Measured properties

Si (acceptor, V2(=/-), alpha-irradiated n-type, for divacancy) | measured | defect level below the conduction band 0.25 eV
Si (double acceptor, near Si-SiO2 interface, B-implanted and electron-irradiated, for divacancy) | measured | defect level below the conduction band 0.21 eV
Si (-/2- transition, hydrogenated Ag-doped p-Si, for AgH1 complex) | measured | defect level below the conduction band 0.09 eV
ZnO (P63mc, wurtzite, donor, first ionisation, for Zn interstitial) | measured | defect level below the conduction band 0.05 eV
GaN (film, acceptor, N-interstitial-related electron trap, 10 MeV electron-irradiated undoped n-GaN, for N interstitial) | measured | defect level below the conduction band 1 eV
Ge (acceptor, doubly charged state Fe2-, n-type samples, for Fe) | measured | defect level below the conduction band 0.27 eV
Al0.25Ga0.75As (film, apparent thermal activation energy, for EL2 defect) | measured | defect level below the conduction band 0.9 eV
Si (donor, shallower level, annealed around 450 C, for oxygen-related thermal donor) | measured | defect level below the conduction band 0.06 eV
GaAs (deep donor, thermal activation energy, for EL2) | measured | defect level below the conduction band 0.75 eV
GaAs (donor, Ga site, for Si) | measured | defect level below the conduction band 0.0058 eV
AlSb (donor, for Te) | measured | defect level below the conduction band 0.068 eV
Si (donor, substitutional, implanted, annealed 500 C, for As) | measured | defect level below the conduction band 0.05 eV
InP (acceptor, Fe3+/Fe2+ transition, In site, Gibbs free energy, for Fe, 298 K) | measured | defect level below the conduction band 0.49 eV
C (diamond, deep donor, isolated substitutional, for N) | measured | defect level below the conduction band 1.7 eV
C (film, diamond, donor, thermal activation energy in Schottky diode, possibly field-lowered, for P) | measured | defect level below the conduction band 0.54 eV
Ge (donor, substitutional, for Sb) | measured | defect level below the conduction band 0.01 eV
SiC (donor, for N) | measured | defect level below the conduction band 0.08 eV
C (diamond, deep level, for N) | measured | defect level below the conduction band 1.7 eV
Si (acceptor (-/0), interstitial B, electron-irradiated, for B) | measured | defect level below the conduction band 0.45 eV
GaAs (shallow donor, for Ge) | measured | defect level below the conduction band 0.006 eV
Si (Fd-3m, diamond, acceptor, for Zn) | measured | defect level below the conduction band 0.5 eV
Si (electron trap, for divacancy) | measured | defect level below the conduction band 0.22 eV
Si (acceptor, interstitial (uncertain), for Ru) | measured | defect level below the conduction band 0.14 eV
ZnS (donor, Zn site, for Ga) | measured | defect level below the conduction band 0.42 eV
Si (single acceptor, for vacancy-As pair) | measured | defect level below the conduction band 0.47 eV
GaAs (F-43m, zincblende, donor, for Ge) | measured | defect level below the conduction band 0.0059 eV
C (diamond, deep donor, substitutional, optical ionization energy, includes lattice relaxation, for N, 77 K) | measured | defect level below the conduction band 2.2 eV
Ge (electron trap, Zr-related centre, appears after room-temperature storage, for Zr) | measured | defect level below the conduction band 0.37 eV
Ge (donor, deeper of two levels, for Te) | measured | defect level below the conduction band 0.3 eV
InP (deep acceptor, approximate, for Cr) | measured | defect level below the conduction band 0.4 eV
Si (acceptor level, H at T site, proton-implanted, for H) | measured | defect level below the conduction band 0.65 eV
Si (double donor, +/0, for selenium pair Se2) | measured | defect level below the conduction band 0.21 eV